The accepted value for the band gap of CuGaSe2 is 1.68 eV. With a band gap of 2.14 eV, Ga2Sn2S5 is a semiconductor.